Experimental results

When Re is measured, the heat capacity is 27.2 J/(mol K).